Values from experiment

compound	superconducting temperature (lab-measured) [K]
KHgC8 (stage-2 graphite intercalation compound)	1.9